Reported measurements

- Ni (fcc, low-temperature part of curved Arrhenius plot, for Ni, 815 to 1193 K): activation energy of diffusion (lab-measured) 278 kJ/mol
- Li (polycrystal, for Au, 319 to 426 K): activation energy of diffusion (lab-measured) 46.01 kJ/mol
- Fe (Im-3m, bcc, paramagnetic state, for W): activation energy of diffusion (lab-measured) 246.2 kJ/mol
- Ca5(PO4)3F (apatite, 4He, Durango apatite, for He): activation energy of diffusion (lab-measured) 150 kJ/mol
- Y (α, hexagonal, for Y, in the basal plane, 1173 to 1573 K): activation energy of diffusion (lab-measured) 280.9 kJ/mol
- Zn0.9943Ag0.0057 (for Zn, in the basal plane, 593 to 688 K): activation energy of diffusion (lab-measured) 96.8 kJ/mol
- Mg (hcp, for Mg, in the basal plane, 775 to 906 K): activation energy of diffusion (lab-measured) 138.2 kJ/mol
- Fe (γ (fcc), for C): activation energy of diffusion (lab-measured) 142 kJ/mol
- Ne (fcc, for Ne): activation energy of diffusion (lab-measured) 3.96 kJ/mol
- Cr (for C, 1473 to 1773 K): activation energy of diffusion (lab-measured) 111 kJ/mol
- Fe (α, dilute, below 1800 K, for Co): activation energy of diffusion (lab-measured) 226 kJ/mol
- Ni0.779Cr0.219Mn0.002 (for Cr, 1373 to 1543 K): activation energy of diffusion (lab-measured) 283.4 kJ/mol
- Sm (polycrystal, α, for C, 773 to 1173 K): activation energy of diffusion (lab-measured) 146.4 kJ/mol
- Co0.725Ni0.275 (for Ni, 1436 to 1683 K): activation energy of diffusion (lab-measured) 281.4 kJ/mol
- SiO2 (amorphous, vitreous silica, molecular diffusion, D = D0 T exp(-Q/RT), for H2): activation energy of diffusion (lab-measured) 36 kJ/mol
- Cu (volume diffusion, for Cu): activation energy of diffusion (lab-measured) 211 kJ/mol
- Li (polycrystal, second term of two-exponential fit, for Li, 227 to 451 K): activation energy of diffusion (lab-measured) 77.16 kJ/mol
- Nb (first term of two-exponential fit, for Nb, 1354 to 2690 K): activation energy of diffusion (lab-measured) 354 kJ/mol
- Ca3Al2Si3O12 (grossular garnet, preliminary, ambiguous data, for O, 1123 to 1323 K): activation energy of diffusion (lab-measured) 102 kJ/mol
- Fe0.9968Mo0.0032 (polycrystal, paramagnetic, for Fe, 953 to 1173 K): activation energy of diffusion (lab-measured) 263.3 kJ/mol
- Ag (for Ag, 773 to 1173 K): activation energy of diffusion (lab-measured) 185.3 kJ/mol
- Th (alpha, for Pa, 963 to 1183 K): activation energy of diffusion (lab-measured) 313 kJ/mol
- Fe (γ, for N): activation energy of diffusion (lab-measured) 150.7 kJ/mol
- Ni (for Cu, 1048 to 1323 K): activation energy of diffusion (lab-measured) 255.5 kJ/mol
- Mg (P63/mmc, polycrystal, hcp, for Mg, 741 to 900 K): activation energy of diffusion (lab-measured) 134 kJ/mol
- Zr (polycrystal, α, for S, 870 to 1080 K): activation energy of diffusion (lab-measured) 185.1 kJ/mol
- Al2O3 (polycrystal, for Sm, 1473 to 1773 K): activation energy of diffusion (lab-measured) 757 kJ/mol
- NaCl (for Na): activation energy of diffusion (lab-measured) 202.6 kJ/mol
- Co (polycrystal, for Fe, 1223 to 1643 K): activation energy of diffusion (lab-measured) 253.3 kJ/mol
- Zr (P63/mmc, α (hcp), for O): activation energy of diffusion (lab-measured) 171.6 kJ/mol
- Au (for Fe, 974 to 1221 K): activation energy of diffusion (lab-measured) 174.2 kJ/mol
- Al2O3 (lattice diffusion, undoped, for Al): activation energy of diffusion (lab-measured) 510 kJ/mol